Reported measurements

BaTiO3 (P4mm, tetragonal, [111]-poled engineered domains, 5.5 um domain size, along [111]) was studied experimentally, and its piezoelectric coefficient d31 equals -230 pC/N. K0.5Na0.5NbO3 (doped with 1% Sr, magnitude only) was studied experimentally, and its piezoelectric coefficient d31 equals 43 pC/N. As measured, BaTiO3 (tetragonal, effective, [111]-poled multidomain, 13.3 um domains, along [111], 298 K) is found to have a piezoelectric coefficient d31 of -135 pC/N. (Pb0.70Ba0.30)Nb2O6 (ceramic) was studied experimentally, and its piezoelectric coefficient d31 equals -40 pC/N. As measured, ZnO (hexagonal, 298 K) is found to have a piezoelectric coefficient d31 of -4.7 pC/N. As measured, BaTiO3 (4mm) is found to have a piezoelectric coefficient d31 of -34 pC/N. As measured, CdSe (hexagonal, point group 6mm) is found to have a piezoelectric coefficient d31 of -3.8 pC/N. As measured, Ba0.98Pb0.02TiO3 (ceramic, poled) is found to have a piezoelectric coefficient d31 of -83 pC/N.